| compound | Young's modulus [GPa], measured |
|---|---|
| Si3N4 (amorphous, film, LPCVD, 4-8 at.% H) | 270 |
| B4C (rhombohedral) | 440 |
| TiO2 (ceramic, extrapolated to zero porosity, 298 K) | 282 |
| Mg2Al4Si5O18 (cordierite) | 147 |
| Ti (polycrystal, commercial-purity titanium, grades 1 and 2, 298 K) | 107 |
| Fe (bcc) | 211 |
| Au (polycrystal, fine bonding wire, from stress-strain curve, 398 K) | 63 |
| Cu (polycrystal, tough pitch, 99.94% Cu, 0.04% O) | 110 |
| SiO2 (amorphous, fused silica, 298 K) | 73 |
| SiC (ceramic, hot isostatically pressed, 293 K) | 450 |
| Mo (1273 K) | 269 |
| Fe (1273 K) | 108 |